Some typical values of the forbidden gap are 5.6 eV for In(PO₃)₃ and 0 eV for V₃PN.